Laboratory data

[experimental] Zr2P2WO12 (ceramic): linear thermal expansion coefficient = -3.4 10⁻⁶/K
[experimental] CaMgSi2O6 (diopside, along a): linear thermal expansion coefficient = 8 10⁻⁶/K
[experimental] Zn2SiO4 (willemite): linear thermal expansion coefficient = 3.2 10⁻⁶/K
[experimental] GaN (P63mc, wurtzite, in the basal plane, 300 to 350 K): linear thermal expansion coefficient = 3.1 10⁻⁶/K
[experimental] Li0.25Mg2Al4.25Si4.75O18 (hexagonal cordierite (indialite structure), along a, 298 to 998 K): linear thermal expansion coefficient = 2.32 10⁻⁶/K
[experimental] Fe0.879Si0.121 (6.5 wt% Si alloy, 423 K): linear thermal expansion coefficient = 11.6 10⁻⁶/K
[experimental] Ni (298 to 373 K): linear thermal expansion coefficient = 12.9 10⁻⁶/K
[experimental] Al2O3 (523 to 1073 K): linear thermal expansion coefficient = 8.5 10⁻⁶/K
[experimental] SrB2Si2O8 (powder, pekovite, along c, 1173 K): linear thermal expansion coefficient = 5.4 10⁻⁶/K
[experimental] Dy (mean value): linear thermal expansion coefficient = 8.6 10⁻⁶/K
[experimental] Cr (film, electrodeposited from chromic acid, 293 to 1073 K): linear thermal expansion coefficient = 9.8 10⁻⁶/K
[experimental] ThO2: linear thermal expansion coefficient = 11 10⁻⁶/K
[experimental] MoB2 (along c, 300 to 900 K): linear thermal expansion coefficient = 10 10⁻⁶/K
[experimental] Se (along a): linear thermal expansion coefficient = 69 10⁻⁶/K
[experimental] V (Im-3m, bcc): linear thermal expansion coefficient = 8.5 10⁻⁶/K
[experimental] InN (P63mc, wurtzite, along a, 260 K): linear thermal expansion coefficient = 3.75 10⁻⁶/K
[experimental] SrFe0.5Co0.5O3 (oxygen content 3-delta, 300 to 750 K): linear thermal expansion coefficient = 18 10⁻⁶/K
[experimental] Ni (polycrystal, commercially pure, 293 to 473 K): linear thermal expansion coefficient = 13.9 10⁻⁶/K
[experimental] Al (Fm-3m, fcc): linear thermal expansion coefficient = 23.03 10⁻⁶/K
[experimental] Al2O3 (α): linear thermal expansion coefficient = 8 10⁻⁶/K
[experimental] C (Fd-3m, diamond, 143 K): linear thermal expansion coefficient = 0.18 10⁻⁶/K
[experimental] VO2 (P42/mnm, rutile, high-temperature, average over directions, 339 to 360 K): linear thermal expansion coefficient = 13.35 10⁻⁶/K
[experimental] Cr2N (hexagonal): linear thermal expansion coefficient = 9.41 10⁻⁶/K
[experimental] Fe (mean up to 100 C): linear thermal expansion coefficient = 12.3 10⁻⁶/K